Experimental results

NH4MgAsO4(H2O)6 | experimental | density 1.923 g/cm³
Ta3B2 | experimental | density 15 g/cm³
FeAsS (arsenopyrite, 298 K) | experimental | density 6.163 g/cm³
NaCl (Fm-3m, halite, specific gravity of mineral) | experimental | density 2.17 g/cm³
PaO | experimental | density 13.43 g/cm³
PbAl3(AsO4)(SO4)(OH)6 (hidalgoite, rhombohedral, calculated from X-ray cell) | experimental | density 4.27 g/cm³
Mg (approximate average value, 277 K) | experimental | density 1.7 g/cm³
Zn5(CO3)2(OH)6 (hydrozincite, specific gravity) | experimental | density 4 g/cm³